| composition | static permittivity, experimental |
|---|---|
| MgF2 (in the basal plane) | 5.5 |
| Ca0.65La0.35Ti0.65Al0.35O3 (ceramic, at microwave frequency) | 41 |
| Pb0.9Ba0.1Zn0.2833Nb0.5667Ti0.15O3 (ceramic, relaxor, 298 K) | 7000 |
| Ba0.7Pb0.3TiO3 (film, perovskite, at 1 kHz, 0.20 um sol-gel polycrystalline film on BaPbO3, 293 K) | 480 |
| C (diamond, 298 K) | 6 |
| LiF (at 7.1 GHz, 300 K) | 9 |
| H2O (ice Ih, 273.15 K) | 91 |
| Zr0.8Ti0.8Sn0.4O4 (ceramic, at 1 GHz, microstructure not optimised) | 36 |
| TlTiOPO4 (along c, 298 K) | 20 |
| Al2O3 (ceramic, at 100 GHz) | 9.6 |
| La0.33TaO3 (ceramic, at 3.8 GHz) | 50 |
| BaTiO3 (approximate, along c, 298 K) | 100 |
| ReSi1.75 (from phonon oscillator fit of IR spectra) | 70 |
| Ca5NbTaTiO12 (ceramic, complex perovskite, at microwave frequency) | 43 |
| CaBi4Ti4O15 (at 1 kHz) | 143 |
| Ca0.65La0.35Ti0.65Al0.35O3 (ceramic, microwave frequency) | 41 |
| LiNbO3 (trigonal 3m, along c, 298 K) | 29 |
| BeO (ceramic, 99.5% purity) | 7 |
| Pb(Zn0.3067Nb0.6133Ti0.08)O3 (rhombohedral perovskite, constant stress, poled along measurement direction, along [111]) | 2150 |
| K0.5Na0.5NbO3 (orthorhombic perovskite, 298 K) | 290 |
| KF | 5.5 |
| AlN (P63mc, wurtzite, average over directions, 300 K) | 9.1 |
| LiTaO3 (in the basal plane) | 53 |
| Ba2NaNb5O15 (constant stress, along a) | 238 |
| Al2O3 (approximate value) | 9 |
| LuAlO3 (film, orthorhombic) | 12 |
| BN (cubic) | 7 |
| CuCl (cubic, clamped) | 8.4 |
| Nd2BaZn0.8Cu0.2O5 (ceramic, microwave frequency) | 21 |
| Na0.7Bi0.1NbO3 (ceramic) | 1680 |
| LiGaO2 (orthorhombic, point group mm2, unclamped (constant stress), along c) | 8.8 |
| Ge (at 9.4 GHz) | 17 |